Reported measurements

composition, source, electron mobility [cm²/(V s)]
"SiO2 (amorphous, film, thermal oxide, conduction band electrons)", experimental, 30
"C (diamond, approximate, 300 K)", experimental, 2200
"ZnO (film, 1.5e+21 carriers per cm³, heavily Al-doped, 1.6-3.2%, Hall)", experimental, 49
"GaP (F-43m, 1e+17 carriers per cm³, zincblende, approximate, doping about 1e17 cm-3, 77 K)", experimental, 1200
"PbTe (Fm-3m, rock-salt, 300 K)", experimental, 1730
"SiC (P63mc, film, 8e+18 carriers per cm³, 4H, n-type, N-doped epilayer, Hall)", experimental, 110
"AlN (film, n-type, Si-doped homoepilayer, 300 K)", experimental, 426
"ZnO (film, 5e+20 carriers per cm³, F doped, pulsed laser deposited, Hall, 298 K)", experimental, 23
"GaAs (F-43m, zincblende, highest value obtained, drift, 300 K)", experimental, 9200
"ZnO (film, 5.8e+17 carriers per cm³, n-type, annealed at 850 C, c-axis-oriented film, in the basal plane, Hall, 300 K)", experimental, 61
"AgI (P63mc, β, wurtzite)", experimental, 30
"InP (F-43m, zincblende, guide value, 300 K)", experimental, 5000
"Al0.48In0.52As (film, 1e+17 carriers per cm³, Sn- or Si-doped n-type, MBE-grown on InP, Hall, 298 K)", experimental, 800
GaAs, experimental, 8200
"Ge (8.1e+17 carriers per cm³, n-type, Sb-doped, Hall, 4.2 K)", experimental, 660
"BaO (approximate, Hall, 700 K)", experimental, 5
Te (375 K), experimental, 1100
"Ga2O3 (n-type doped bulk crystal, highest reported, Hall)", experimental, 140
"SiC (P63mc, 4H, 300 K)", experimental, 700
"GaAs (film, 8.6e+13 carriers per cm³, undoped n-type epitaxial layer, ND+NA 1.42e14 cm-3, 77 K)", experimental, 136000
"GaAs (film, 1.4e+13 carriers per cm³, undoped n-type epitaxial layer, 5 kG, Hall, 300 K)", experimental, 9000
"HgTe (cubic, 300 K)", experimental, 22000
"Ga0.47In0.53As (film, 2.5e+15 carriers per cm³, nominally undoped n-type MOCVD epilayer on InP, nearly lattice-matched, Hall, 77 K)", experimental, 60000
"Hg0.791Cd0.209Te (film, 9.1e+14 carriers per cm³, n-type, Hg-annealed epilayer, Hall, 77 K)", experimental, 217000